Laboratory data

[experimental] Au6Hg5 (P63/mcm, hexagonal, for Au-Hg): bond length = 2.8 Å
[experimental] NaNiHP2O7 (shortest Na-O distance, for Na-O): bond length = 2.3 Å
[experimental] Zn (P63/mmc, hcp, within the hexagonal layer, for Zn-Zn, in the basal plane): bond length = 2.7 Å
[experimental] CoSb2 (P21/c, arsenopyrite type, for Sb-Sb): bond length = 2.9 Å
[experimental] KCl (NaCl type, for K-Cl): bond length = 3.1 Å
[experimental] K2NbOF5 (P4/nmm, tetragonal, single longer Nb-F bond, for Nb-F): bond length = 2.1 Å
[experimental] (H3O(H2O)3)2Tc6Br11 (P21/c, terminal Br, for Tc-Br): bond length = 2.5 Å
[experimental] Pd78Ge22 (amorphous, for Ge-Pd, 298 K): bond length = 2.5 Å